Laboratory data

formula	unit cell (measured)
FeTi2O4 (Fd-3m, spinel)	a = 8.47 Å
Cs5Cu3Cl6I2	a = 16.9 Å, b = 9.14 Å, c = 14.03 Å
NdFe4P12 (Im-3, filled skutterudite)	a = 7.81 Å
H2Nd2(H2O)12UMo12O42(H2O)12	a = 24.23 Å, c = 10.98 Å
Hg2Cl2 (powder, 433 K)	a = 4.49 Å, c = 10.91 Å
PbFe12O19 (P63/mmc, magnetoplumbite, along c, 298 K)	c = 23 Å
Mg0.516Al0.484 (I-43m, A12 (γ))	a = 10.45 Å
Cr2O3 (hexagonal)	a = 4.96 Å, c = 13.59 Å